Laboratory data

Q: What longitudinal speed of sound has been measured for SiC (macroscopically isotropic)?
A: 12.5 km/s.

Q: What longitudinal speed of sound has been measured for CsI (along [111], 293 K)?
A: 2.16 km/s.

Task: give the experimental result for Na0.47Ca0.53Al1.53Si2.47O8 (plagioclase, along [011]).
Answer: longitudinal speed of sound 6.55 km/s

Task: give the experimental result for GaSb (along [100], 293 K).
Answer: longitudinal speed of sound 3.96 km/s

Task: give the experimental result for Al2SiO5 (Pnnm, andalusite, Voigt average of single-crystal stiffnesses).
Answer: longitudinal speed of sound 9.763 km/s

Q: What longitudinal speed of sound has been measured for InSb?
A: 3.4 km/s.

Task: give the experimental result for HgI2 (tetragonal, Hill average from single-crystal constants, 293 K).
Answer: longitudinal speed of sound 1.896 km/s

Task: give the experimental result for Cu (293 K).
Answer: longitudinal speed of sound 4.76 km/s